Measured properties

Q: What density has been measured for S (monoclinic (β))?
A: 1.96 g/cm³.

Q: What density has been measured for Mg5(BO3)3F (Pna21)?
A: 3.12 g/cm³.

Task: give the experimental result for TiO2 (P42/mnm, rutile, specific gravity).
Answer: density 4.24 g/cm³

Task: give the experimental result for MnPtI6(H2O)9 (trigonal).
Answer: density 3.604 g/cm³

Task: give the experimental result for SiO2 (α-quartz, 293 K).
Answer: density 2.6481 g/cm³

Q: What density has been measured for Gd3Ga5O12 (ceramic, garnet, Cr,Ce-doped)?
A: 7.1 g/cm³.

Q: What density has been measured for CoCO3 (R-3c, cobalticalcite, 299 K)?
A: 4.215 g/cm³.

Q: What density has been measured for Ac2S3 (cubic, 298 K)?
A: 6.75 g/cm³.

Task: give the experimental result for BiOCl (bismoclite).
Answer: density 7.72 g/cm³

Task: give the experimental result for Rb2SnOCl4.
Answer: density 3.55 g/cm³

Q: What density has been measured for TaI5 (orthorhombic, calculated from X-ray cell)?
A: 5.809 g/cm³.

Q: What density has been measured for SmCrO3 (perovskite, from unit-cell volume)?
A: 7.352 g/cm³.

Task: give the experimental result for PuB6 (cubic).
Answer: density 7.249 g/cm³

Task: give the experimental result for CuMn6SiO12 (I41/acd, abswurmbachite, synthetic).
Answer: density 4.96 g/cm³

Q: What density has been measured for U2(BO4)(PO4) (calculated from X-ray cell)?
A: 8.12 g/cm³.

Q: What density has been measured for HfC (cubic, theoretical (fully dense))?
A: 12.76 g/cm³.